Reported measurements

By experiment, one obtains for CeO2 (film, usable 400-5000 nm) a refractive index of 2.36.
By experiment, one obtains for Na2B4O7(H2O)10 (at 589 nm, tincal (borax), mean index) a refractive index of 1.46.
Measurements on KNO3 (at 589 nm, lower of two listed indices) yield a refractive index of 1.335.
By experiment, one obtains for Mg3F2SiO4 (at 589 nm, least principal value) a refractive index of 1.548.
By experiment, one obtains for InP (at 746.9 nm, 245 K) a refractive index of 3.4335.
Measurements on PbMoO4 (I41/a, at 589 nm, wulfenite, scheelite type, along c) yield a refractive index of 2.283.
Measurements on Ca3Si2O7(H2O)3 (at 589 nm, afwillite, middle principal value) yield a refractive index of 1.617.
Measurements on GdF3 (film, at 400 nm, e-beam evaporated) yield a refractive index of 1.55.
By experiment, one obtains for As2S3 (amorphous, visible) a refractive index of 2.66.
By experiment, one obtains for Ba(ClO4)2(H2O)3 (P63/m, at 589 nm, along c) a refractive index of 1.5323.
Measurements on TiO2 (P42/mnm, at 589 nm, rutile, least principal value) yield a refractive index of 2.613.
By experiment, one obtains for B a refractive index of 3.5.